As measured, Pb(Zr0.52Ti0.48)O3 (ceramic, perovskite, poled, 298 K) is found to have a piezoelectric coefficient d33 of 223 pC/N.

As measured, PbTiO3 (ceramic, perovskite, combustion-synthesized powder, sintered at 1150 C, 95-98% dense, 298 K) is found to have a piezoelectric coefficient d33 of 45 pC/N.

K0.5Bi0.5TiO3 (P4mm, ceramic, tetragonal perovskite, processed with excess Bi2O3) was studied experimentally, and its piezoelectric coefficient d33 equals 101 pC/N.

BaTiO3 (298 K) was studied experimentally, and its piezoelectric coefficient d33 equals 85.7 pC/N.

As measured, BaTiO3 (ceramic, low field) is found to have a piezoelectric coefficient d33 of 190 pC/N.

Bi0.5(Na0.7K0.2Li0.1)0.5TiO3 (ceramic, 298 K) was studied experimentally, and its piezoelectric coefficient d33 equals 231 pC/N.

As measured, Na0.472Bi0.472Ba0.056TiO3 (doped with 0.14 at% Mn, poled, along [001], 298 K) is found to have a piezoelectric coefficient d33 of 483 pC/N.

Pb0.93La0.07(Zr0.6Ti0.4)0.9825O3 (ceramic, poled ceramic, PLZT 7/60/40) was studied experimentally, and its piezoelectric coefficient d33 equals 710 pC/N.

As measured, K0.465Na0.465Li0.07Nb0.93Bi0.07O3 (ceramic, perovskite, pressureless sintered ceramic) is found to have a piezoelectric coefficient d33 of 90 pC/N.

As measured, Bi6.25La0.75Ti4NbO21 is found to have a piezoelectric coefficient d33 of 17 pC/N.

As measured, Pb0.85Ca0.07Sr0.08Ti0.92Fe0.08O3 (ceramic, poled at 6 kV/mm) is found to have a piezoelectric coefficient d33 of 119 pC/N.

Ba0.865Ca0.135Zr0.11Ti0.89O3 (ceramic, approximate value, 20-40 C, poled ceramic, 298 K) was studied experimentally, and its piezoelectric coefficient d33 equals 360 pC/N.

As measured, PbMg0.2467Nb0.4933Ti0.26O3 ((110) plate, DC poled along thickness, along [110]) is found to have a piezoelectric coefficient d33 of 970 pC/N.

Pb(NbO3)2 (ceramic, poled ceramic, 298 K) was studied experimentally, and its piezoelectric coefficient d33 equals 90 pC/N.

BaTiO3 (tetragonal, engineered domains, neutral walls, domain size 22 um, along [111], 298 K) was studied experimentally, and its piezoelectric coefficient d33 equals 256 pC/N.

As measured, K0.44Na0.52Li0.04Nb0.86Ta0.10Sb0.04O3 (ceramic, <100> textured) is found to have a piezoelectric coefficient d33 of 416 pC/N.

Bi0.485Na0.425K0.06Ba0.03TiO3 (ceramic) was studied experimentally, and its piezoelectric coefficient d33 equals 158 pC/N.

As measured, (K0.475Na0.475Li0.05)(Nb0.92Ta0.05Sb0.03)O3 (ceramic, with 0.4 wt% CeO2 and 0.4 wt% MnO2 added) is found to have a piezoelectric coefficient d33 of 200 pC/N.

As measured, PbZr0.4Ti0.6O3 (film, epitaxial c-axis film clamped on Nb-doped SrTiO3 (100), zero DC bias, at 17 kHz, along c) is found to have a piezoelectric coefficient d33 of 45 pC/N.

As measured, Pb(Zr0.52Ti0.48)O3 is found to have a piezoelectric coefficient d33 of 223 pC/N.

(Pb0.855Nd0.11)(Ti0.94Mn0.02In0.04)O3 (ceramic, perovskite, poled ceramic, 298 K) was studied experimentally, and its piezoelectric coefficient d33 equals 57.9 pC/N.

As measured, LiNbO3 is found to have a piezoelectric coefficient d33 of 5.9 pC/N.

As measured, (K0.44Na0.52Li0.04)(Nb0.84Ta0.10Sb0.06)O3 (ceramic, 001-textured, F001 91%) is found to have a piezoelectric coefficient d33 of 416 pC/N.

As measured, Bi0.47Na0.4371Ag0.0329Ba0.06TiO3 (ceramic, poled ceramic, 298 K) is found to have a piezoelectric coefficient d33 of 165 pC/N.

As measured, Bi2WO6 (approximate value) is found to have a piezoelectric coefficient d33 of 40 pC/N.

Bi0.43Pb0.57Sc0.43Ti0.57O3 (perovskite, weak field, poled, approximate, along [001]) was studied experimentally, and its piezoelectric coefficient d33 equals 1200 pC/N.

As measured, LiTaO3 is found to have a piezoelectric coefficient d33 of 7 pC/N.

GaN (film, on AlN buffer, assuming d13 = -d33/2) was studied experimentally, and its piezoelectric coefficient d33 equals 3.1 pC/N.

As measured, Pb0.85Ca0.09Sr0.06Ti0.94Fe0.06O3 (ceramic, poled at 6 kV/mm) is found to have a piezoelectric coefficient d33 of 106 pC/N.

ZnO (P63mc, zincite) was studied experimentally, and its piezoelectric coefficient d33 equals 12.3 pC/N.

Bi0.456La0.114Pb0.43Ga0.0285Fe0.5415Ti0.43O3 (ceramic, perovskite, poled, morphotropic phase boundary composition, 298 K) was studied experimentally, and its piezoelectric coefficient d33 equals 295 pC/N.

As measured, PbZr0.95Ti0.05O3 (ceramic, poled, doped with 0.8 mol% WO3, metastable ferroelectric state) is found to have a piezoelectric coefficient d33 of 63 pC/N.